Values from experiment

- Ba3ZnTa2O9 (ceramic, perovskite, hexagonal cell, at 12 GHz, sintered 1350 C, 120 h): static permittivity (experimental) 29.5
- Li0.5Sm0.5TiO3 (ceramic, perovskite, microwave frequency (GHz), over 98% dense): static permittivity (experimental) 52.6
- Ba2V2O7 (ceramic, microwave frequency): static permittivity (experimental) 7
- S (0.1-1 kHz, along b, 298 K): static permittivity (experimental) 3.95